Researchers measured SmS (Fm-3m, cubic) and found that its Debye temperature is 247 K.
When C6Li (stage 1, calorimetric) is measured, the Debye temperature is 590 K.